Reported measurements

compound, source, density [g/cm³]
LiB3O5 (Pna21), measured, 2.5
"Tl2O3 (Ia-3, bixbyite)", measured, 10
Mg6Mn2(CO3)(OH)16(H2O)4 (desautelsite), measured, 2.1
MgPtCl6(H2O)6, measured, 2.7